## Pb6Cr(CrO4)2(SO4)(OH)7FCl (evanichite, trigonal)
Lab-measured results
unit cell: a = 7.765 Å

## NiSeO3(H2O)2 (monoclinic, P21/n setting)
Lab-measured results
unit cell: a = 6.46 Å, b = 8.75 Å, c = 7.55 Å